Experimental results

According to lab measurements, HoBa2Cu3O7 (ordering of rare-earth moments) has a Néel temperature of 0.17 K.

In the laboratory, ErNi1.96Fe0.04B2C0.99 shows a Néel temperature of 5.9 K.